Laboratory data

compound	magnetic order (lab-measured)
BaNiF4 (Cmc21, orthorhombic)	antiferromagnetic